Experiment gives Zr (298 K) a standard entropy of 9.5 cal/(mol K).
Experiments find that Ca(H2PO4)2(H2O) (298.16 K) has a standard entropy of 62.1 cal/(mol K).
Experiment gives CrCl3 (CrCl3 type, 298 K) a standard entropy of 29.4 cal/(mol K).
Experiments find that Li2O (Fm-3m, fluorite, 298 K) has a standard entropy of 9.056 cal/(mol K).